Measured properties

| compound | size of the valence band offset [meV], measured |
|---|---|
| Zn0.78Cd0.22S (with ZnS) | 107 |
| In0.53Ga0.47As (approximate, summary of experiments, with In0.52Al0.48As) | 200 |
| Al0.2In0.8P (film, light hole, staggered type II, strained multiple quantum well, with InP, Al0.2In0.8P's edge is higher) | 29 |
| HgTe (film, (100) face, strained HgTe on ZnTe substrate, with ZnTe) | 311 |
| Ga0.5Al0.5As (deduced from modulation-doped p-channel heterojunction, with GaAs, GaAs's edge is higher) | 210 |
| ZnSe (with Zn0.77Mn0.23Se) | 20 |
| Al0.46In0.54As (film, MOVPE, from self-consistent Schrodinger-Poisson analysis, with InP, Al0.46In0.54As's edge is higher, 300 K) | 272 |